Experimental results

In the laboratory, Zr(SO4)2 (triclinic) shows a unit cell of a = 8.6 Å, b = 5.5 Å, c = 10.7 Å.

In the laboratory, Ti42Mn55V3 (P63/mmc, C14 Laves) shows a unit cell of a = 4.888 Å, c = 7.977 Å.

According to lab measurements, Fe0.97S (P6322, pyrrhotite) has a unit cell of a = 6.87 Å, c = 22.7 Å.

In the laboratory, CuMn2O4 (Fd-3m, spinel, 298 K) shows a unit cell of a = 8.28 Å.

According to lab measurements, BC2N (cubic, synthesised at high pressure and temperature) has a unit cell of a = 3.642 Å.

In the laboratory, YNi5 (P6/mmm, CaCu5 type) shows a unit cell of a = 4.891 Å, c = 3.961 Å.

According to lab measurements, Gd(Fe0.62Mo0.38)12 (I4/mmm, ThMn12 type) has a unit cell of a = 8.6 Å, c = 4.812 Å.

In the laboratory, CsCd13 (Fm-3c, NaZn13 type) shows a unit cell of a = 13.92 Å.

In the laboratory, Ag2O (cubic) shows a unit cell of a = 4.73 Å.

In the laboratory, EuTiO3 (Pm-3m, cubic perovskite) shows a unit cell of a = 3.904 Å.

In the laboratory, Pt2Si (P-62m, Fe2P type) shows a unit cell of a = 6.44 Å, c = 3.573 Å.

In the laboratory, Sc(NO3)3(H2O)4 (monoclinic) shows a unit cell of a = 7.7 Å, b = 12.39 Å, c = 11.65 Å.

According to lab measurements, Nb3Rh0.98Co0.02 (Pm-3n, Cr3Si type) has a unit cell of a = 5.132 Å.

In the laboratory, CeIn3S6 (orthorhombic) shows a unit cell of a = 3.99 Å, b = 11.81 Å, c = 21.3 Å.

In the laboratory, Ti (P63/mmc, polycrystal, alpha, base metal with 0.21 wt% O, 0.009 wt% N) shows a unit cell of c = 4.688 Å.

According to lab measurements, Nb0.44Ti0.56 (cubic, arc-melted, annealed 600-750 C) has a unit cell of a = 3.279 Å.